Values from experiment

compound, source, elastic constant C44 [GPa]
"Y (hexagonal, 200 K)", experimental, 25.3
KBr (adiabatic), experimental, 5.05